Reported measurements

CaCO3 (R-3c, calcite, printed as specific gravity) | lab-measured | density 2.7 g/cm³
Ca3As2 | lab-measured | density 3.03 g/cm³
Ce2S3 (cubic) | lab-measured | density 5.2 g/cm³
Na2Mg(SO4)2(H2O)4 | lab-measured | density 2.25 g/cm³
NiS (R3m, millerite) | lab-measured | density 5.3 g/cm³
ZrSiO4 (I41/amd, zircon, normal (non-metamict) zircon) | lab-measured | density 4.68 g/cm³
BaBe2Si2O7 (barylite) | lab-measured | density 4 g/cm³
LuAlO3 (Ce-doped scintillator) | lab-measured | density 8.36 g/cm³
CdY4S7 (monoclinic, calculated from X-ray cell) | lab-measured | density 4.28 g/cm³
Cr3C2 | lab-measured | density 6.67 g/cm³
Gd2O2S | lab-measured | density 7.33 g/cm³
Al2(PO4)F2(OH)(H2O)7 (fluellite, orthorhombic) | lab-measured | density 2.18 g/cm³
Ni11As8 (maucherite) | lab-measured | density 8.04 g/cm³
CaSiO3 (wollastonite-II, 298 K) | lab-measured | density 3.09 g/cm³
Ca2SiO4 (orthorhombic (II)) | lab-measured | density 3.28 g/cm³
N2 (solid, solid nitrogen, rounded value, 25 K) | lab-measured | density 1 g/cm³
Na3AlP2 (orthorhombic, calculated from X-ray cell) | lab-measured | density 1.94 g/cm³
Ga | lab-measured | density 5.904 g/cm³
Ti (hcp) | lab-measured | density 4.5 g/cm³
Ce (P63/mmc, hcp, 288 K) | lab-measured | density 6.73 g/cm³
ScB12 (cubic) | lab-measured | density 2.836 g/cm³
ZrSiO4 (zircon, specific gravity) | lab-measured | density 4.65 g/cm³
Al2(SO4)(PO4)F(H2O)7.5 (arangasite, monoclinic, calculated from X-ray cell) | lab-measured | density 2.001 g/cm³
Co9S8 (Fm-3m, cobalt pentlandite, from X-ray cell, natural mineral) | lab-measured | density 5.22 g/cm³
ZrI3 (P63/mcm, hexagonal) | lab-measured | density 5.18 g/cm³
FeSbS (P21/c, gudmundite, X-ray density) | lab-measured | density 6.94 g/cm³
SiO2 (amorphous, film, dry thermal oxide) | lab-measured | density 2.27 g/cm³
Mg2UO2(CO3)3(H2O)18 (P21/c, bayleyite, X-ray density from cell) | lab-measured | density 2.06 g/cm³
HgS | lab-measured | density 7.67 g/cm³
Na5Al3F14 (chiolite) | lab-measured | density 2.998 g/cm³
Cu2HgSnS4 (tetragonal, from X-ray cell) | lab-measured | density 5.66 g/cm³
Ca2SiO4 (form II, orthorhombic) | lab-measured | density 3.28 g/cm³